Measured properties

## Al (film, at 220 nm, normal incidence, mirror coating)
Measured results
reflectance: 91.5 %

## Hg3(CO3)(OH)(H2O)2 (Pbca, at 589 nm, peterbaylissite, R2, higher of two polarised values, in air)
Measured results
reflectance: 11.5 %

## Au (white light (3050 K source), relative to pyrite 54.5%, 298 K)
Measured results
reflectance: 74 %

## Ge (at 10600 nm, crystalline, typical value, 298 K)
Measured results
reflectance: 36 %

## Ag2Te (at 589 nm, hessite, monoclinic)
Measured results
reflectance: 37.9 %

## Al (film, at 1060 nm, evaporated and measured in high vacuum, 298 K)
Measured results
reflectance: 94.4 %

## FeNi2S4 (Fd-3m, at 640 nm, violarite)
Measured results
reflectance: 45.4 %

## NiS (at 600 nm, millerite, unpolarised, mean over natural ore grains)
Measured results
reflectance: 54.8 %

## Ge (at 826.6 nm)
Measured results
reflectance: 41.9 %

## Ag (at 2000 nm, polished)
Measured results
reflectance: 97.8 %

## Zn (at 1500 nm)
Measured results
reflectance: 88.4 %

## Zn (at 404.5 nm, acid-etched surface, near-normal incidence (5 deg), 298 K)
Measured results
reflectance: 73.9 %

## Cu26Fe4Ge4S32 (at 400 nm, germanite, natural mineral, polished section)
Measured results
reflectance: 21.5 %

## Pt (Fm-3m, at 589 nm, ccp)
Measured results
reflectance: 70 %

## Ag (film, at 10000 nm, evaporated film)
Measured results
reflectance: 98.9 %

## Al (film, at 750 nm, freshly evaporated mirror coating)
Measured results
reflectance: 88 %

## Cu3AsS4 (Pmn21, at 400 nm, enargite, R1, minimum, polarised)
Measured results
reflectance: 27.5 %

## Ag (at 420 nm, 298 K)
Measured results
reflectance: 93.9 %

## Ag2S (P21/c, at 600 nm, acanthite, in air, unpolarised, mean over natural polished samples)
Measured results
reflectance: 27.2 %

## FeS (P4/nmm, at 580 nm, mackinawite, R1, lower polarised value, natural mineral, minor Ni)
Measured results
reflectance: 22.2 %

## Hf (at 1500 nm, polished, rms roughness 0.19 um, 298 K)
Measured results
reflectance: 59 %

## Ag (at 10600 nm, listed for 9-11 um band)
Measured results
reflectance: 99 %

## Zr (at 2000 nm, polished surface)
Measured results
reflectance: 72 %

## Al (at 10000 nm, polished surface, 697 K)
Measured results
reflectance: 96 %

## Si (at 10000 nm)
Measured results
reflectance: 28 %

## ZnS (P63mc, at 588 nm, wurtzite, natural mineral, very low iron)
Measured results
reflectance: 15.8 %

## GaSb (at 413.3 nm, derived from measured dielectric function)
Measured results
reflectance: 44.4 %

## Sb2Te3 (R-3m, at 700 nm, tellurantimony, R2, polished section, natural mineral)
Measured results
reflectance: 65 %

## Pd (at 8000 nm, polished, near-normal incidence)
Measured results
reflectance: 94.7 %

## Pb3Bi2S6 (Cmcm, at 540 nm, lillianite)
Measured results
reflectance: 51.5 %

## Bi (at 546 nm, trigonal, R2, higher of two polarised values, in air)
Measured results
reflectance: 67.2 %

## PbS (Fm-3m, at 580 nm, galena)
Measured results
reflectance: 41.6 %